{"formula": "Al2O3 (ceramic, nominal 99.5% Al2O3, specific gravity 3.89, 73 to 298 K)", "source": "experimental", "linear thermal expansion coefficient [10⁻⁶/K]": 3.4}
{"formula": "NdS (cubic)", "source": "experimental", "linear thermal expansion coefficient [10⁻⁶/K]": 15.4}
{"formula": "CdSe (hexagonal, in the basal plane)", "source": "experimental", "linear thermal expansion coefficient [10⁻⁶/K]": 4.9}
{"formula": "Cu0.972Sn0.028 (468 K)", "source": "experimental", "linear thermal expansion coefficient [10⁻⁶/K]": 18.19}
{"formula": "EuB6 (mean from 293 K to the range 773-1073 K)", "source": "experimental", "linear thermal expansion coefficient [10⁻⁶/K]": 6.9}
{"formula": "CaSO4(H2O)2 (gypsum, perpendicular to b and c, from principal values, along a*, 298 K)", "source": "experimental", "linear thermal expansion coefficient [10⁻⁶/K]": 12}
{"formula": "Ca6Al2(SO4)3(OH)12(H2O)26 (ettringite, along a)", "source": "experimental", "linear thermal expansion coefficient [10⁻⁶/K]": 42}
{"formula": "Zr (273 to 373 K)", "source": "experimental", "linear thermal expansion coefficient [10⁻⁶/K]": 5.7}